composition, source, Néel temperature [K]
Fe1.78Rh0.22O3, measured, 875
"NiBr2 (R-3m, CdCl2 type, becomes helimagnetic below 22.8 K)", measured, 52
Fe0.187Co0.813Cl2(H2O)2, measured, 15
NpBe13, measured, 3.4
BiMn2O5, measured, 42
"YMn2Ge2 (I4/mmm, polycrystal, ThCr2Si2 type, at 0.05 GPa)", measured, 432
HoPd2Sn, measured, 5
Ni3B2O6, measured, 49